[measured] AlSb (pure material, approximate guide value, 300 K): hole mobility = 300 cm²/(V s)
[measured] Ga0.51In0.49P (majority carrier, 298 K): hole mobility = 75 cm²/(V s)
[measured] Ge (weak doping limit, 300 K): hole mobility = 1900 cm²/(V s)
[measured] Si (film, 4e+16 carriers per cm³, Ga-doped p-type, LPE from In melt at 920 C): hole mobility = 207 cm²/(V s)
[measured] PbTe: hole mobility = 600 cm²/(V s)
[measured] GaN (film, 1e+20 carriers per cm³, wurtzite, approximate, p-type of unknown origin, grown at 500-600 C on ZnO/GaAs(111), Hall): hole mobility = 10 cm²/(V s)
[measured] SiC (300 K): hole mobility = 40 cm²/(V s)
[measured] Si (film, 1.1e+20 carriers per cm³, degenerately boron-doped, MBE-grown on Si, Hall, 300 K): hole mobility = 30 cm²/(V s)
[measured] InSb (F-43m, zincblende, 298 K): hole mobility = 1100 cm²/(V s)
[measured] GaAs (film, 2e+16 carriers per cm³, p-type, ALD grown at 450 C, Hall, 298 K): hole mobility = 215 cm²/(V s)
[measured] CdTe (2e+13 carriers per cm³, p-type, after In diffusion anneal under Cd vapor at 700 C, 300 K): hole mobility = 20 cm²/(V s)
[measured] HfO2 (1273 K): hole mobility = 0.0003 cm²/(V s)
[measured] ZnO (film, 2.8e+19 carriers per cm³, Ga-doped, p-type, N-implanted 1e16 cm-2, annealed in N2 at 400 C, Hall): hole mobility = 0.6 cm²/(V s)
[measured] InP (F-43m, zincblende, low doping, 298 K): hole mobility = 150 cm²/(V s)
[measured] GaSb (amorphous, film, 250 K): hole mobility = 0.5 cm²/(V s)
[measured] GaN (P63mc, wurtzite): hole mobility = 40 cm²/(V s)
[measured] ZnGeP2 (I-42d, 1.5e+10 carriers per cm³, chalcopyrite, undoped, p-type, Hall, 300 K): hole mobility = 60 cm²/(V s)
[measured] GaAs (film, 2.2e+18 carriers per cm³, p-type, Si- or Ge-doped, LPE layer, Hall): hole mobility = 143 cm²/(V s)
[measured] InP (F-43m, cubic ZnS, heavy holes, 300 K): hole mobility = 150 cm²/(V s)
[measured] LaCuOSe (film, undoped, epitaxial, approximate, Hall): hole mobility = 8 cm²/(V s)
[measured] C (Fd-3m, diamond, natural diamond): hole mobility = 1600 cm²/(V s)
[measured] GaAs (1e+16 carriers per cm³, p-type, acceptor doping 1e16 cm-3, 300 K): hole mobility = 320 cm²/(V s)
[measured] Kr (solid, near triple point): hole mobility = 0.04 cm²/(V s)
[measured] C (diamond, approximate, 300 K): hole mobility = 1600 cm²/(V s)
[measured] Cu2ZnSnS4 (film, 2.2e+18 carriers per cm³, reactively sputtered): hole mobility = 1.4 cm²/(V s)
[measured] ZnSiAs2 (I-42d, chalcopyrite, 298 K): hole mobility = 50 cm²/(V s)
[measured] C (Fd-3m, film, diamond, B-doped CVD, maximum reported, Hall): hole mobility = 1590 cm²/(V s)
[measured] GaAs (film, 5.3e+19 carriers per cm³, C-doped, MOCVD, annealed at 550 C, Hall): hole mobility = 46 cm²/(V s)
[measured] BP (286 K): hole mobility = 100 cm²/(V s)
[measured] AlN (p-type, blue, thought to contain Al2OC traces; measurement reported as uncertain, Hall, 290 K): hole mobility = 14 cm²/(V s)
[measured] BiCuSeO (2.8e+17 carriers per cm³, undoped, p-type, Hall, 673 K): hole mobility = 186 cm²/(V s)
[measured] Ag2Te (α, monoclinic): hole mobility = 1000 cm²/(V s)